Measured properties

TaC (Fm-3m, B1 (rock salt)) | lab-measured | linear thermal expansion coefficient 6.29 10⁻⁶/K
ZnGeP2 (I-42d, chalcopyrite, along c) | lab-measured | linear thermal expansion coefficient 5 10⁻⁶/K
Co0.699Ni0.301 (303 to 373 K) | lab-measured | linear thermal expansion coefficient 12.08 10⁻⁶/K
I2 (orthorhombic, 293 K) | lab-measured | linear thermal expansion coefficient 93 10⁻⁶/K
Al2O3 (R-3c, α, 1273 K) | lab-measured | linear thermal expansion coefficient 9.6 10⁻⁶/K
ZrO2 (monoclinic baddeleyite) | lab-measured | linear thermal expansion coefficient 6.5 10⁻⁶/K
Mg3B7O13Cl (boracite, 313 K) | lab-measured | linear thermal expansion coefficient 3.91 10⁻⁶/K
Be (in the basal plane) | lab-measured | linear thermal expansion coefficient 14 10⁻⁶/K
Lu2(MoO4)3 (orthorhombic Sc2(WO4)3 type, along a, 298 to 1073 K) | lab-measured | linear thermal expansion coefficient -8.69 10⁻⁶/K
BaCo0.4Fe0.4Zr0.2O3 (oxygen-nonstoichiometric (3-δ), may include chemical expansion, 573 to 973 K) | lab-measured | linear thermal expansion coefficient 21.9 10⁻⁶/K
SiC (fiber) | lab-measured | linear thermal expansion coefficient 5 10⁻⁶/K
Al2O3 (ceramic, 298 to 573 K) | lab-measured | linear thermal expansion coefficient 6.8 10⁻⁶/K
TiC (Fm-3m, NaCl structure, 298 K) | lab-measured | linear thermal expansion coefficient 6.17 10⁻⁶/K
SrO (293 to 1473 K) | lab-measured | linear thermal expansion coefficient 13.9 10⁻⁶/K
SiO2 (amorphous, fused silica, Corning 7980, 293 K) | lab-measured | linear thermal expansion coefficient 0.55 10⁻⁶/K
(Mo0.2Nb0.8)5Si3 (I4/mcm, powder, W5Si3 type, along c, 293 to 673 K) | lab-measured | linear thermal expansion coefficient 9.3 10⁻⁶/K
Nb (polycrystal, annealed, 1273 K) | lab-measured | linear thermal expansion coefficient 8.5 10⁻⁶/K
SiC (P63mc, 6H, along c, 1273 K) | lab-measured | linear thermal expansion coefficient 4.8 10⁻⁶/K
BeO (ceramic, 98% beryllia ceramic) | lab-measured | linear thermal expansion coefficient 6.1 10⁻⁶/K
BaTiO3 (tetragonal perovskite, average over directions, 293 K) | lab-measured | linear thermal expansion coefficient 6.3 10⁻⁶/K
CaO (ceramic, 293 to 773 K) | lab-measured | linear thermal expansion coefficient 11.2 10⁻⁶/K
Th (mean from 20 °C, 293 to 1073 K) | lab-measured | linear thermal expansion coefficient 11.7 10⁻⁶/K
NiO (Fm-3m, NaCl type, mean coefficient on heating, labelled alpha-1000) | lab-measured | linear thermal expansion coefficient 16.7 10⁻⁶/K
DyBi (300 K) | lab-measured | linear thermal expansion coefficient 10.2 10⁻⁶/K
Mg (fibre) | lab-measured | linear thermal expansion coefficient 25 10⁻⁶/K
Yb2(WO4)3 (orthorhombic, along c, 473 to 1073 K) | lab-measured | linear thermal expansion coefficient -6.41 10⁻⁶/K
P2O5 (amorphous, glass, value read from graph, 323 to 623 K) | lab-measured | linear thermal expansion coefficient 13.7 10⁻⁶/K
NH4H2AsO4 (along a, 223 to 323 K) | lab-measured | linear thermal expansion coefficient 27.4 10⁻⁶/K
ZnS (F-43m, zincblende) | lab-measured | linear thermal expansion coefficient 7 10⁻⁶/K
Ca3Mg(SiO4)2 (merwinite, 273 to 1473 K) | lab-measured | linear thermal expansion coefficient 13.4 10⁻⁶/K
GaN (along c, 100 K) | lab-measured | linear thermal expansion coefficient 1.1 10⁻⁶/K
Cr5Si3 (993 to 1343 K) | lab-measured | linear thermal expansion coefficient 14.2 10⁻⁶/K